According to lab measurements, InPO4(H2O)2 (α, orthorhombic) has a unit cell of a = 10.36 Å, b = 8.84 Å, c = 10.19 Å.
In the laboratory, TiB (phase in Ti-TiB composite sintered at 900 C, 10% B precursor) shows a unit cell of a = 4.552 Å, b = 6.115 Å, c = 3.049 Å.
According to lab measurements, CuBr (α, body-centred cubic, 753 K) has a unit cell of a = 4.53 Å.
In the laboratory, MnO2 (ramsdellite) shows a unit cell of b = 9.32 Å.
According to lab measurements, BaNaP3O9(H2O)4 has a unit cell of a = 21.33 Å, b = 7.01 Å, c = 18.26 Å.
In the laboratory, LiBaH3 (perovskite) shows a unit cell of a = 4.023 Å.
According to lab measurements, BaSO4 (barite, 1308 K) has a unit cell of a = 9.075 Å, b = 5.582 Å, c = 7.258 Å.
According to lab measurements, ZrRuP (Co2P type, 298 K) has a unit cell of a = 6.417 Å, b = 7.323 Å, c = 3.862 Å.
In the laboratory, CaZn11(UO2)(CO3)3(OH)20(H2O)4 (znucalite) shows a unit cell of a = 10.722 Å, b = 6.259 Å, c = 25.355 Å.
In the laboratory, LaGaO3 (E2_1 (perovskite type)) shows a unit cell of a = 3.9 Å.
According to lab measurements, MnTm2S4 (Fd-3m, spinel) has a unit cell of a = 10.932 Å.
In the laboratory, Tl2NaBi(NO2)6 shows a unit cell of a = 11.01 Å.
In the laboratory, TaGe2 (P6222, CrSi2 type) shows a unit cell of a = 4.958 Å, c = 6.751 Å.
In the laboratory, Cs3Ir(NO2)6 (J2_1 or related) shows a unit cell of a = 11.19 Å.
In the laboratory, GaTe (monoclinic cell with acute beta) shows a unit cell of a = 23.8 Å, b = 4.076 Å, c = 10.48 Å.
According to lab measurements, ZrS2 (hexagonal) has a unit cell of a = 3.66 Å, c = 5.825 Å.
According to lab measurements, La0.5Tl0.5Fe12O19 (P63/mmc, magnetoplumbite, along c, 298 K) has a unit cell of c = 23.4 Å.
According to lab measurements, Ca(Cr0.5Re0.5)O3 (perovskite, orthorhombic) has a unit cell of a = 5.38 Å, b = 7.67 Å, c = 5.47 Å.
In the laboratory, Se (α-Se (red, monoclinic)) shows a unit cell of a = 9.054 Å, b = 9.083 Å.
In the laboratory, Sn4Pd shows a unit cell of a = 6.38 Å, b = 6.41 Å, c = 11.47 Å.
In the laboratory, K3Co(NO2)6 (Fm-3, K3Co(NO2)6 type) shows a unit cell of a = 10.4 Å.
According to lab measurements, GaAs (strain-free) has a unit cell of a = 5.65 Å.
In the laboratory, ZnCr2Se4 (powder, spinel, 4.4 K) shows a unit cell of a = 10.471 Å.
According to lab measurements, Ba(La0.5Ta0.5)O3 (distorted (NH4)3FeF6 type perovskite) has a unit cell of a = 8.611 Å, b = 8.639 Å, c = 8.764 Å.